composition	work function (measured) [eV]
W (polycrystal, 99.9% pure)	4.49
Ir (W0 in W = W0 + alpha T, extrapolated to 0 K)	5.4
Pb (thermal work function)	3.83
Re (polycrystal, not well substantiated)	4.96